Values from experiment

formula	effective paramagnetic moment (experimental) [μB]
UO2 (for U, 298 K)	3.2
Li2TbO3 (for Tb)	7.6
AmI2 (monoclinic, for Am)	6.7
Tm2(SO4)3 (fit with temperature-independent term, for Tm, 293 to 673 K)	7.6
YBa2(Cu0.91Fe0.09)3O7.1 (superconducting sample, fit above Tc at 300 Oe, Curie constant of undoped YBa2Cu3O7 subtracted, for Fe)	3.2
Dy (for Dy)	10.65
ErCoSi2 (Cmcm, CeNiSi2 type, for Er)	9.6
Cs2CoCl4 (for Co, 300 K)	4.6
CePtSi (I41md, LaPtSi type, for Ce)	2.56
Tb2O3 (Ia-3, Mn2O3 type, b.c.c., for Tb)	9.7
MnO (face-centred cubic, for Mn)	5.95
Ti2FeRh5B2 (P4/mbm, fit above 250 K, for Fe)	5.1
K2RuF6 (for Ru, 297 K)	2.86
ReCl5 (from chi*T at the stated temperature, no Weiss correction, for Re, 207 K)	1.7
GdBi (Fm-3m, for Gd)	8.3
AmAs (for Am)	1.14
UCo2Si2 (I4/mmm, ThCr2Si2 type, for U)	4.85
CaMnF6 (R-3, powder, LiSbF6 type, for Mn)	3.87
N2H6FeF5 (for Fe)	5.95
MnF2 (tetragonal, for Mn)	5.71
Ce20La60Ru20 (amorphous, film, approximate, Curie-Weiss fit, for Ce)	1.5
Pr2O3 (hexagonal, for Pr)	3.55
Cr(NH3)6Cl2 (for Cr, 90 K)	4.78
K2OsBr6 (for Os, 300 K)	1.21